Values from experiment

According to lab measurements, SnSe (film, direct) has an optical gap of 1.1 eV.
In the laboratory, C0.4H0.6 (amorphous, film, a-C:H, rf-PECVD) shows an optical gap of 2.05 eV.
According to lab measurements, Na2IrO3 (C2/m, onset of Mott gap, approximate) has an optical gap of 0.34 eV.
In the laboratory, CuI (film, direct, spray-deposited film 409 nm thick, optical transmittance) shows an optical gap of 2.82 eV.
In the laboratory, CdS (P63mc, film, wurtzite, direct, nanocrystalline, chemical bath 2 h, annealed 300 C, Tauc plot) shows an optical gap of 2.4 eV.
According to lab measurements, TiO2 (amorphous, film, sputtered, vacuum annealed at 150 °C, optical absorbance) has an optical gap of 3.44 eV.
According to lab measurements, RhSe3 (direct, 300 K) has an optical gap of 0.7 eV.
In the laboratory, BiTeBr (E parallel to c) shows an optical gap of 0.55 eV.
According to lab measurements, C (Fd-3m, diamond, approximate value, 298 K) has an optical gap of 5.5 eV.
According to lab measurements, BiSCl (light polarised E parallel to c, along c) has an optical gap of 1.89 eV.
In the laboratory, BiOCl (powder, tetragonal, microplates, made in water) shows an optical gap of 3.3 eV.
In the laboratory, GaN (F-43m, film, zincblende, direct, onset of imaginary dielectric function, approximate, epilayer on 3C-SiC, spectroscopic ellipsometry, 295 K) shows an optical gap of 3.2 eV.
In the laboratory, V2O5 (optical absorption) shows an optical gap of 2.2 eV.
According to lab measurements, TiO2 (film, N-doped, 1.6 at% N, ALD-grown) has an optical gap of 2.25 eV.
According to lab measurements, WS2 (monolayer, A exciton PL peak, direct transition at K, photoluminescence) has an optical gap of 1.98 eV.
According to lab measurements, ZnO (approximate one-photon absorption edge) has an optical gap of 3.5 eV.
According to lab measurements, NiO (film, NiOx film, r.f. sputtered at 100 °C, as-deposited, Tauc plot) has an optical gap of 3.91 eV.
According to lab measurements, Si0.916H0.084 (amorphous, film, a-Si:H, 8.4% H, LPCVD at 475 C, Tauc plot) has an optical gap of 1.53 eV.
According to lab measurements, Ta2O5 (amorphous, film, Tauc-Lorentz fit, sputtered film, spectroscopic ellipsometry) has an optical gap of 4.08 eV.
In the laboratory, In2Se3 (film, α, spectral transmittance) shows an optical gap of 1.47 eV.
According to lab measurements, ZnTe (intrinsic absorption edge, 298 K) has an optical gap of 2.2 eV.
In the laboratory, InN (P63mc, film, wurtzite, sputtered on sapphire, degenerate n-type 10^20-10^21 cm-3, Burstein-Moss shifted) shows an optical gap of 1.75 eV.
In the laboratory, C0.75H0.25 (amorphous, film, a-C:H, 89% sp3, Tauc extrapolation) shows an optical gap of 1.8 eV.
According to lab measurements, V2O5 (film, nanocrystalline, substrate at 50 C) has an optical gap of 2.25 eV.
According to lab measurements, Fe2O3 (R-3c, film, hematite, indirect, pyrolysis film, optical absorption) has an optical gap of 2.08 eV.
According to lab measurements, TiO2 (film, undoped, cathodic arc deposited) has an optical gap of 3.3 eV.
According to lab measurements, SiO2 (amorphous, absorption energy) has an optical gap of 8.7 eV.
According to lab measurements, GaN (amorphous, film, deposited at 100 K) has an optical gap of 3.27 eV.
According to lab measurements, Sn2S3Cl2 (reflection spectra) has an optical gap of 2.7 eV.
According to lab measurements, SnO2 (film, direct, undoped nanocrystalline sol-gel film, UV-vis spectroscopy) has an optical gap of 3.82 eV.
According to lab measurements, SnS (film, orthorhombic, close-spaced sublimation, source temperature 550 C) has an optical gap of 1.18 eV.
According to lab measurements, ZnO (film, doped with 1.5 at% In, spray-deposited, Burstein-Moss shifted) has an optical gap of 3.34 eV.